Measured properties

[measured] TiH1.5 (3p, for Ti): core-level binding energy = 33.3 eV
[measured] K (2p1/2, relative to Fermi level, for K): core-level binding energy = 297.3 eV
[measured] Er (5s, for Er): core-level binding energy = 50.6 eV
[measured] Zr(OH)4 (O 1s, for O): core-level binding energy = 531.1 eV